Reported measurements

Researchers measured Hg0.73Cd0.27Te (300 K) and found that its band gap is 0.26 eV.
Researchers measured BaCuSF (P4/nmm, bulk sample, undoped, 298 K) and found that its band gap is 3.2 eV.